Experiments find that Sr7Fe10O22 (298 K) has a formation enthalpy of -2032.7 kcal/mol.

Experiments find that LaH2 (from dissociation pressures) has a formation enthalpy of -49.6 kcal/mol.

Experiments find that NbOCl2 (298 K) has a formation enthalpy of -185 kcal/mol.

Experiments find that HgF2 (298 K) has a formation enthalpy of -100 kcal/mol.

Experiments find that V5Al8 (298 K) has a formation enthalpy of -70 kcal/mol.

Experiment gives NH4ClO4 (solid, 298.15 K) a formation enthalpy of -70.69 kcal/mol.

Experiment gives BeCl2 (β, 298 K) a formation enthalpy of -118.5 kcal/mol.

Experiment gives PbF4 (298 K) a formation enthalpy of -225.1 kcal/mol.